- NaI (298 K): standard entropy (measured) 98.5 J/(mol K)
- PdS2 (298 K): standard entropy (measured) 79 J/(mol K)
- SrHPO4 (298 K): standard entropy (measured) 121.34 J/(mol K)
- Cd (α, 298 K): standard entropy (measured) 51.46 J/(mol K)
- Cu3AsS4 (enargite, 298.15 K): standard entropy (measured) 257.6 J/(mol K)
- HgS (298 K): standard entropy (measured) 82.42 J/(mol K)
- CsBrO3 (hexagonal): standard entropy (measured) 162 J/(mol K)
- TiO2 (I41/amd, anatase, 298 K): standard entropy (measured) 49.92 J/(mol K)
- TiO2 (P42/mnm, rutile, 298.15 K): standard entropy (measured) 49.92 J/(mol K)
- CdI2 (298 K): standard entropy (measured) 158.4 J/(mol K)
- VOSO4 (298 K): standard entropy (measured) 109 J/(mol K)
- B (hexagonal, 298.15 K): standard entropy (measured) 6 J/(mol K)
- Ti (α, 298 K): standard entropy (measured) 30.56 J/(mol K)
- Ni (298 K): standard entropy (measured) 30.12 J/(mol K)
- SnBr2 (orthorhombic): standard entropy (measured) 146 J/(mol K)
- CaMg(CO3)2 (dolomite, 298 K): standard entropy (measured) 155.18 J/(mol K)
- Fe3C (298 K): standard entropy (measured) 101.4 J/(mol K)
- S (α rhombic, 298 K): standard entropy (measured) 31.8 J/(mol K)
- SiI4 (298 K): standard entropy (measured) 265.6 J/(mol K)
- Au (fcc, 298 K): standard entropy (measured) 47.33 J/(mol K)
- CsNO3 (hexagonal, 298 K): standard entropy (measured) 153.7 J/(mol K)
- CaCl2 (298 K): standard entropy (measured) 108 J/(mol K)
- BiCl3 (298 K): standard entropy (measured) 174 J/(mol K)
- Rb2SeO4 (powder, derived from solubility and enthalpy data; possibly too large, 298.15 K): standard entropy (measured) 232.3 J/(mol K)